Values from experiment

According to lab measurements, GaTlSiS4 (orthorhombic) has a unit cell of a = 11.58 Å, b = 16.535 Å, c = 7.036 Å. In the laboratory, Co(NH3)6SO4Br (J1_1 type) shows a unit cell of a = 10.53 Å. According to lab measurements, Cu5FeS4 (bornite (high form), cubic) has a unit cell of a = 5.5 Å. In the laboratory, Sr2TmSbO6 (tetragonal) shows a unit cell of a = 8.204 Å, c = 8.185 Å. In the laboratory, Rh3Si4 (orthorhombic) shows a unit cell of a = 18.819 Å, b = 3.614 Å, c = 5.813 Å. In the laboratory, Gd(Fe0.67Al0.33)12 (I4/mmm, ThMn12 type) shows a unit cell of a = 8.57 Å, c = 4.95 Å. According to lab measurements, Ca9(Si6O18)(OH)6(H2O)8 (jennite, triclinic cell) has a unit cell of a = 10.576 Å, b = 7.265 Å, c = 10.931 Å. In the laboratory, HoScO3 (orthorhombic) shows a unit cell of a = 5.42 Å, b = 5.71 Å, c = 7.87 Å.